Reported measurements

compound & method & melting point [°C] \\
\hline
KF(H2O)2 & experiment & 41 \\
Au (ITS-90 scale) & experiment & 1060 \\